Task: give the experimental result for P (black, E parallel to y axis in cleavage plane, reflectivity extrapolated to zero frequency, along y, 15 K).
Answer: static permittivity 10.6

Task: give the experimental result for Zn1.8Ti0.2Zr0.6Fe0.4O4 (β).
Answer: static permittivity 32

Q: What static permittivity has been measured for NiWO4 (epsilon22, at 5-500 kHz, along b, 298 K)?
A: 13.6.

Q: What static permittivity has been measured for RbF (Fm-3m, NaCl type)?
A: 6.48.